{"formula": "V2O3 (C2/c, monoclinic, low-temperature semiconducting phase)", "source": "experimental", "magnetic order": "antiferromagnetic"}
{"formula": "CoVSb (F-43m, C1b, weak itinerant, annealed at 850 C)", "source": "experimental", "magnetic order": "ferromagnetic"}
{"formula": "UNiSi2 (Cmcm, CeNiSi2 type)", "source": "experimental", "magnetic order": "ferromagnetic"}
{"formula": "Ho(Rh0.7Ir0.3)4B4 (inferred from anomaly shape, two transitions)", "source": "experimental", "magnetic order": "antiferromagnetic"}